Laboratory data

When La2Zr2O7 (Fd-3m, ceramic, pyrochlore, theoretical X-ray density) is measured, the density is 6.05 g/cm³.
When Fe0.858Ni0.004S (pyrrhotite, natural crystal, initial density of shock sample) is measured, the density is 4.625 g/cm³.
Researchers measured CaFeSiO4 (kirschsteinite) and found that its density is 3.43 g/cm³.
When Ga12Sb28S60 (amorphous) is measured, the density is 4.019 g/cm³.
Researchers measured Nd6MnGe2S14 (hexagonal, calculated from X-ray cell) and found that its density is 4.915 g/cm³.
When B4C (abrasive grade) is measured, the density is 2.5 g/cm³.
When Al(OH)3 (P-1, nordstrandite, calculated from X-ray cell) is measured, the density is 2.454 g/cm³.
Researchers measured Pt (average of listed range, 298 K) and found that its density is 21.37 g/cm³.
Researchers measured Mg3Si4O10(OH)2 (talc, specific gravity of mineral) and found that its density is 2.8 g/cm³.
Researchers measured BaCe(CO3)2F (R-3m, huanghoite, X-ray density from cell) and found that its density is 4.84 g/cm³.
Researchers measured Mo2B (tetragonal) and found that its density is 9.26 g/cm³.
When MgSiO3 (monoclinic) is measured, the density is 3.18 g/cm³.
Researchers measured MnBr2 and found that its density is 4.38 g/cm³.
Researchers measured MoO3 (given as relative density) and found that its density is 4.7 g/cm³.
When FeOOH (lepidocrocite (γ)) is measured, the density is 4 g/cm³.
Researchers measured Ca5(PO4)3Cl (apatite, calculated from unit cell) and found that its density is 3.18 g/cm³.